Reported measurements

formula & method & heat capacity [J/(mol K)] \\
\hline
Hg2Cl2 (273 K) & experiment & 98.4 \\
CsCl (298 K) & experiment & 52.6 \\
Zn (mean over 0-100 °C, 273 to 373 K) & experiment & 24.8 \\
CaZrO3 (perovskite, 298.15 K) & experiment & 96.57 \\
Tc & experiment & 24.5 \\
BeO (298 K) & experiment & 26.2 \\
AlCl3 (C2/m, monoclinic, D0_15 type, 298 K) & experiment & 89.1 \\
Mo (293 K) & experiment & 25.3 \\
Ba (Im-3m, bcc, 293 K) & experiment & 26.4 \\
Mg3Si4O10(OH)2 (talc, 298 K) & experiment & 351 \\
MgO (mean over temperature range, 303 to 311 K) & experiment & 39.4 \\
Ta (298.15 K) & experiment & 25.44 \\